Measured properties

| formula | unit cell, measured |
|---|---|
| Mn5(AsO3OH)2(AsO4)2(H2O)4 (villyaellenite) | a = 18.015 Å, b = 9.261 Å, c = 9.77 Å |
| FeAsO4 (powder) | a = 7.564 Å, b = 8.079 Å, c = 5.012 Å |
| La1.64Ca0.36Ga3O7.32 (approximate) | a = 11.416 Å, b = 11.226 Å, c = 5.248 Å |
| Fe2GeTe4 (orthorhombic) | a = 13.655 Å, b = 7.897 Å, c = 6.482 Å |
| NbCr2 (Fd-3m, MgCu2 type) | a = 6.986 Å |
| Mn3Zn0.93N (Pm-3m, polycrystal, antiperovskite, 295 K) | a = 3.899 Å |
| ZnIn2S4 (P-3m1, polytype IIa, 300 K) | a = 3.85 Å, c = 24.68 Å |
| SnO2 (tP6) | a = 4.74 Å |
| Gd (Im-3m, β, bcc) | a = 4.05 Å |
| Si8Mg2Al2O20(OH)2(H2O)8 (palygorskite, monoclinic) | a = 5.24 Å, b = 17.83 Å, c = 12.78 Å |
| CdGa2Te4 (I-4, thiogallate type, along c) | c = 11.79 Å |
| Cr1.7P (hexagonal, Cr-rich limit) | a = 15.55 Å, c = 3.319 Å |